Experimental results

Experiments find that Cr0.2Ni0.8 (polycrystal, for Ni, 1313 to 1548 K) has a diffusion prefactor D0 of 1.6 cm²/s. Experiments find that Pu (Fddd, γ, for Pu, 484 to 546 K) has a diffusion prefactor D0 of 0.038 cm²/s. Experiments find that Li (for Ag, 340 to 430 K) has a diffusion prefactor D0 of 0.12 cm²/s. Experiments find that Zr (α, for Cr, along c, 1023 to 1121 K) has a diffusion prefactor D0 of 0.2 cm²/s. Experiments find that Cu (Fm-3m, fcc, for Fe) has a diffusion prefactor D0 of 1.4 cm²/s. Experiment gives Ag2SO4 (β, for Ag, 523 to 703 K) a diffusion prefactor D0 of 6.7e-05 cm²/s. Experiments find that KCl (Fm-3m, NaCl type, for K, 863 to 1013 K) has a diffusion prefactor D0 of 137 cm²/s. Experiment gives In (randomly oriented single crystals, for Au, 298 to 423 K) a diffusion prefactor D0 of 0.009 cm²/s. Experiment gives Ta (below 200 K, for H) a diffusion prefactor D0 of 2e-06 cm²/s. Experiment gives Tl (P63/mmc, hcp, for Tl, along a, 423 to 499 K) a diffusion prefactor D0 of 0.4 cm²/s. Experiments find that W (for N, 1873 to 3273 K) has a diffusion prefactor D0 of 0.0011 cm²/s. Experiment gives Cr0.2Fe0.8 (interdiffusion, for Cr-Fe, 974 to 1124 K) a diffusion prefactor D0 of 60 cm²/s. Experiments find that Ti0.984Co0.016 (for Ti) has a diffusion prefactor D0 of 0.0013 cm²/s. Experiment gives Au0.525Cd0.475 (Pm-3m, B2, for Au, 623 to 873 K) a diffusion prefactor D0 of 0.23 cm²/s. Experiments find that Zr (chemical diffusion, for Li, 1048 to 1123 K) has a diffusion prefactor D0 of 0.73 cm²/s. Experiment gives SiO2 (amorphous, silica glass, for H2, 973 to 1273 K) a diffusion prefactor D0 of 0.0009 cm²/s. Experiments find that Al0.92Zn0.08 (polycrystal, for Al, 613 to 733 K) has a diffusion prefactor D0 of 0.087 cm²/s. Experiment gives Ni (for Cu) a diffusion prefactor D0 of 0.57 cm²/s. Experiment gives KBr (vacancy pair contribution only, for Br) a diffusion prefactor D0 of 15000 cm²/s. Experiments find that Si (film, epitaxial layer, for Al, 1392 to 1663 K) has a diffusion prefactor D0 of 1.4 cm²/s. Experiments find that Fe (γ, for Ni, 1413 to 1673 K) has a diffusion prefactor D0 of 3 cm²/s. Experiment gives Co (dilute solution, for Fe, 1138 to 1678 K) a diffusion prefactor D0 of 0.09 cm²/s. Experiment gives U0.59Zr0.41 (polycrystal, for Zr, 1173 to 1338 K) a diffusion prefactor D0 of 2.4e-05 cm²/s. Experiment gives Ti (P63/mmc, hcp, for C) a diffusion prefactor D0 of 5.1 cm²/s.